Values from experiment

By experiment, one obtains for Te (at 5300 nm, interpolated between measured wavelengths, in the basal plane) a refractive index of 4.856.

By experiment, one obtains for TiO2 (P42/mnm, at 589 nm, rutile, average over directions, synthetic) a refractive index of 2.75.

Measurements on KAlSi2O6 (at 589 nm, leucite, tetragonal, along c) yield a refractive index of 1.509.

Measurements on Nd0.1Gd0.9Al3(BO3)4 (at 656.3 nm, in the basal plane) yield a refractive index of 1.7856.

By experiment, one obtains for Fe4(PO4)3(OH)3(H2O)12 (at 589 nm, cacoxenite, Hellertown natural mineral, in the basal plane) a refractive index of 1.575.

Measurements on K3Li2Nb5O15 (at 1064 nm, tetragonal tungsten bronze, along c) yield a refractive index of 2.112.

Measurements on NaAl(WO4)2 (at 589 nm, orthorhombic, greatest principal value) yield a refractive index of 1.702.

By experiment, one obtains for K2Mg(CO3)2(H2O)4 (P21/c, at 589 nm, baylissite, middle principal value) a refractive index of 1.485.

Measurements on Cs2PtF6 (least principal value) yield a refractive index of 1.542.

Measurements on ZnO (at 633 nm, along c) yield a refractive index of 2.011.

By experiment, one obtains for Ni (red light) a refractive index of 1.79.

By experiment, one obtains for ZnO (at 827 nm, at about 1.5 eV) a refractive index of 2.02.